Values from experiment

Q: What density has been measured for Pb0.88La0.12(Zr0.65Ti0.35)0.97O3 (ceramic)?
A: 7.7 g/cm³.

Q: What density has been measured for HfO2 (tetragonal)?
A: 10 g/cm³.

Task: give the experimental result for H2O (ice I, bulk measurement, 273.15 K).
Answer: density 0.92 g/cm³

Q: What density has been measured for LiSrAlF6 (P-31c, Cr3+-doped laser crystal)?
A: 3.5 g/cm³.

Task: give the experimental result for Co (hexagonal, 298 K).
Answer: density 8.9 g/cm³

Q: What density has been measured for ZnGeP2 (I-42d)?
A: 4.1 g/cm³.

Q: What density has been measured for Sn2Pb5Bi4Se13 (monoclinic, calculated from X-ray cell)?
A: 7.6 g/cm³.

Q: What density has been measured for SnO2 (cassiterite)?
A: 7 g/cm³.